Re ((10-11) face, clean, annealed below 800 K, first of two surface structures; flat facet may raise measured value) by measurement -> work function 5.25 eV
Os (film, film on W) by measurement -> work function 5.93 eV
InAs (300 K) by measurement -> work function 4.55 eV
Cd (relatively uncertain) by measurement -> work function 4.22 eV
Ca by measurement -> work function 3.1 eV
Ag (film, evaporated on cleaved Si in ultrahigh vacuum) by measurement -> work function 4.41 eV
Ce by measurement -> work function 2.9 eV
Sn2S3 (300 K) by measurement -> work function 3.97 eV